Laboratory data

[measured] SnS (bulk): band gap = 1.0 eV
[measured] PbWO4 (I41/a, scheelite, approximate value): band gap = 4.33 eV
[measured] GaSb (direct, at the zone centre): band gap = 0.81 eV
[measured] WO3: band gap = 2.7 eV
[measured] C (diamond, indirect, T up to about 10 K, 10 K): band gap = 5.48 eV
[measured] SrTiO3 (perovskite, indirect): band gap = 3.1 eV
[measured] GaAs (F-43m, sphalerite, direct, extrapolated to 0 K, optical, 0 K): band gap = 1.52 eV
[measured] Zn2SiO4 (R-3, willemite): band gap = 5.4 eV
[measured] GaS (indirect, optical absorption, 4.2 K): band gap = 2.65 eV
[measured] Se (thermal band gap, 300 K): band gap = 1.8 eV
[measured] CrSi2 (thermal gap from intrinsic region, intrinsic resistivity vs temperature): band gap = 0.32 eV
[measured] BP (F-43m, zincblende, approximate, 298 K): band gap = 2.1 eV